composition	melting point (lab-measured) [°C]
F5SeOOSeF5	-62.8
LiOH (tetragonal)	471.2
B10H14	100
Cs2NaLaBr6 (doped with 5 mol% Ce3+)	595
CaAl2O4	1600
CsSmGeS4 (orthorhombic, congruent, approximate)	1086
Ga3Cl7 (incongruent)	84
Cu3As (P-3c1, hexagonal)	830
LaCl3	870
S (β, monoclinic)	119
GeAs	737
InSb	535
RaBr2 (orthorhombic)	728
(GeH3)4Si	-53.3
Fe48S52 (pyrrhotite, complete melting, 52 at% S)	1190
Cr2O3	2279
Pb2CrO5 (congruent)	918
CaSiO3 (α (pseudowollastonite))	1540
Fe3P (incongruent)	1166
K2Cr2O7 (monoclinic)	398
Al (Fm-3m, cubic)	660
FeO	1365
Cu2HgSnS4 (tetragonal, congruent)	849
Cu4SnS4 (incongruent)	810